Laboratory data

By experiment, one obtains for YbGaZn7O10 (R-3m, (1,7)-type) a unit cell of a = 3.3 Å, c = 72.07 Å.
Measurements on Hf5Sb3Cu (P63/mcm, Hf5Sn3Cu type) yield a unit cell of a = 8.476 Å, c = 5.724 Å.
By experiment, one obtains for GdCr3S6 (orthorhombic) a unit cell of a = 12.88 Å.
Measurements on Mn7Si7O21 (pyroxmangite, P-1 cell setting) yield a unit cell of a = 6.721 Å, b = 7.603 Å, c = 17.455 Å.
Measurements on TiAs2 (TiAs2 type) yield a unit cell of b = 8.96 Å.
Measurements on Sr(Ni0.5W0.5)O3 (perovskite type, tetragonal) yield a unit cell of a = 7.86 Å, c = 7.91 Å.
Measurements on LaTl3 (A3) yield a unit cell of a = 3.46 Å, c = 5.53 Å.
Measurements on AgBiS2 (matildite) yield a unit cell of a = 8.12 Å, c = 19.02 Å.
Measurements on CuAsS (orthorhombic) yield a unit cell of a = 11.35 Å, b = 5.456 Å, c = 3.749 Å.
By experiment, one obtains for Ca2Fe1.5Mn0.5O5.5 (brownmillerite, oxygen content approximate) a unit cell of a = 5.473 Å, b = 14.895 Å, c = 5.384 Å.
By experiment, one obtains for URhGa (P-62m, Fe2P type, along c) a unit cell of c = 3.945 Å.
Measurements on BaSc0.5Nb0.5O3 (Pm-3m, cubic perovskite) yield a unit cell of a = 4.129 Å.